RbSmGeSe4 and lithium metagermanate (Li2GeO3) have band gaps of 2.2 and 6.0 eV, respectively.

With a band gap of around 2.05 eV, copper cadmium germanium sulfide (Cu2CdGeS4) is a semiconductor.

For SrGeOSe2, the band gap is 3.16 eV.